Reported measurements

[lab-measured] MnCrF5 (for Cr, along [001]): ordered moment = 2.5 μB
[lab-measured] ErVO3 (Pnma, for Er, 4.2 K): ordered moment = 4.25 μB
[lab-measured] Fe0.657Mn0.094Al0.249 (disordered, disordered alloy, for Mn): ordered moment = 0.7 μB
[lab-measured] NiMnO3 (for Ni): ordered moment = 1.8 μB
[lab-measured] YBa2Cu2.64Fe0.36O6.5 (powder, saturation, average over mixed Cu/Fe sites; spin glass transition below 70 K, for Cu): ordered moment = 0.22 μB
[lab-measured] NdCrO3 (Pnma, for Nd, 4.2 K): ordered moment = 1.3 μB
[lab-measured] La2CuO4 (orthorhombic, slightly oxygen-deficient, La2CuO4-y, approximate, for Cu): ordered moment = 0.5 μB
[lab-measured] RbFeSe2 (C2/c, moment perpendicular to chain, for Fe): ordered moment = 2.66 μB
[lab-measured] NdRh2Si2 (for Nd): ordered moment = 3.25 μB
[lab-measured] HoCo2B2C (for Ho, 1.5 K): ordered moment = 7.2 μB
[lab-measured] FeAs (Pnma, MnP type, double-helical magnetic order, for Fe): ordered moment = 0.5 μB
[lab-measured] YbP (for Yb): ordered moment = 0.79 μB
[lab-measured] Tb3Fe5O12 (garnet, C1 site of non-collinear double umbrella structure, R-3c model, for Tb, 5 K): ordered moment = 8.07 μB
[lab-measured] FeCl2 (R-3m, CdCl2 type, for Fe): ordered moment = 4.5 μB
[lab-measured] La2CuO4 (approximate, sublattice magnetization, for Cu): ordered moment = 0.5 μB
[lab-measured] Fe3P (I-4, Fe3P type, Fe(I) site, for Fe): ordered moment = 2.12 μB
[lab-measured] UO2 (Fm-3m, for U): ordered moment = 1.7 μB
[lab-measured] CeSb (Fm-3m, NaCl structure, for Ce): ordered moment = 2.06 μB
[lab-measured] La2CuO4 (for Cu): ordered moment = 0.4 μB
[lab-measured] LiCu2O2 (in-plane amplitude of elliptical helix, below TN2, for Cu, in the basal plane): ordered moment = 0.45 μB
[lab-measured] CoO (NaCl type, low temperature, type 2 or complex structure, moment 27.4 deg from [001], for Co): ordered moment = 3.5 μB
[lab-measured] CeAl2 (site-averaged ordered moment, for Ce): ordered moment = 0.63 μB
[lab-measured] Fe2(MoO4)3 (P21/c, powder, monoclinic, average over the Fe sites, for Fe, 2 K): ordered moment = 4.34 μB
[lab-measured] Mn4N (Pm-3m, powder, antiperovskite, corner site Mn(I), for Mn, 300 K): ordered moment = 3.53 μB
[lab-measured] FeCl2 (rhombohedral, for Fe): ordered moment = 4.5 μB
[lab-measured] NiO (for Ni): ordered moment = 1.77 μB
[lab-measured] LaSr2Fe3O9 (Fe5+ site, charge-ordered state, approximate, for Fe): ordered moment = 2.8 μB
[lab-measured] Sr2YRuO6 (ordered perovskite, bulk, Type I antiferromagnetic, for Ru): ordered moment = 1.85 μB
[lab-measured] FeCl2 (R-3m, for Fe, 4.2 K): ordered moment = 4.2 μB
[lab-measured] URhAl (P-62m, ZrNiAl type, Rh(I) site, in U-Rh plane, for Rh): ordered moment = 0.28 μB
[lab-measured] Fe3Al (site A, for Fe, 0 K): ordered moment = 1.5 μB
[lab-measured] MnSO4 (CrVO4 type, for Mn): ordered moment = 4.8 μB